Laboratory data

formula	thermal conductivity (lab-measured) [W/(m K)]
Cr (373 K)	91.08
Se (along c, 273.2 K)	4.8
CaO (ceramic, 673 K)	9
Bi (along c, 298 K)	5
SrO (ceramic, 298 K)	10
SiC (P63mc, 6H, 298 K)	400
GaAs (1e+18 carriers per cm³, p-type, 300 K)	33
FeSi2 (Cmce, film, β, Co-doped, n-type, 298 K)	5
Cu0.581Ni0.419 (173 K)	20.934
Ge (300 K)	57.7
Bi0.95Sb0.05 (lattice part, binary direction, along a, 80 K)	3.7
Cu (98-99.9% pure, 93.15 K)	464.04
SmTe (lattice part, 300 K)	1.09
ThO2 (ceramic, 3-7% porosity, 373 K)	9.2
Cd (P63/mmc, hexagonal close-packed)	92.9
Ag	431